Reported measurements

As measured, CeB6 (mean from 293 K to the range 773-1073 K) is found to have a linear thermal expansion coefficient of 7.3 10⁻⁶/K.

MgSiO3 (P21/c, clinoenstatite, 293 to 873 K) was studied experimentally, and its linear thermal expansion coefficient equals 8.9 10⁻⁶/K.